Task: give the experimental result for Pb (293 K).
Answer: heat capacity 26.05 J/(mol K)

Q: What heat capacity has been measured for Si (Fd-3m)?
A: 20.05 J/(mol K).

Task: give the experimental result for TaC0.93 (Fm-3m, B1, disordered carbon vacancies, 300 K).
Answer: heat capacity 36.52 J/(mol K)

Q: What heat capacity has been measured for U (293 K)?
A: 27.4 J/(mol K).